- CdTe (F-43m, zincblende): Young's modulus (experimental) 37 GPa
- Sn: Young's modulus (experimental) 53 GPa
- Si (whisker): Young's modulus (experimental) 165.7 GPa
- U (polycrystal, α-rolled at 600 C, 298 K): Young's modulus (experimental) 192 GPa
- Mo (along [111], 298 K): Young's modulus (experimental) 292 GPa
- Al2O3 (ceramic, porosity 0-5%, 294 K): Young's modulus (experimental) 365 GPa
- B4C (average of two sources, 298 K): Young's modulus (experimental) 445 GPa
- Pd77.5Cu6Si16.5 (amorphous, annealed, still amorphous): Young's modulus (experimental) 94 GPa